Measured properties

- Ti3Bi (tetragonal, incongruent, peritectic): melting point (measured) 1340 °C
- MgO (Fm-3m, rock salt): melting point (measured) 2827 °C
- Au (freezing point): melting point (measured) 1064.4 °C
- BaSO4: melting point (measured) 1580 °C
- CrSi2: melting point (measured) 1477 °C
- LiInSe2 (yellow crystal, composition varies with colour): melting point (measured) 893 °C
- AlB12 (β, orthorhombic): melting point (measured) 2212 °C
- AgTlSe2: melting point (measured) 328 °C
- K2Zn(CN)4: melting point (measured) 538 °C
- Mg2TiO4 (spinel): melting point (measured) 1750 °C
- La5Ni19 (incongruent, peritectic): melting point (measured) 1014 °C
- AuSn4 (η, PtSn4 type, incongruent): melting point (measured) 257 °C
- Ag (99.99% purity): melting point (measured) 960.5 °C
- NiTa2 (incongruent): melting point (measured) 1788 °C
- RuAl (approximate): melting point (measured) 2000 °C
- Pb: melting point (measured) 330 °C